Measured properties

composition	activation energy of diffusion (measured) [kJ/mol]
Mg (P63/mmc, hcp (A3), for Mg, along c, 775 to 906 K)	139
Na (polycrystal, for Cd, 272 to 363 K)	40.86
KCl (Fm-3m, sodium chloride, representative literature value, for Cl)	230
Ta (polycrystal, for Fe, 1203 to 1513 K)	298.9
KCl (for Cl, 773 to 1003 K)	216.9
TaNi3 (chemical interdiffusion in the compound, for Ni, 1423 to 1573 K)	133.6
Fe0.9062Si0.0938 (chemical diffusion, for Si, 1173 to 1373 K)	212.9
Zn0.986Ag0.014 (for Zn, along c, 593 to 688 K)	92.4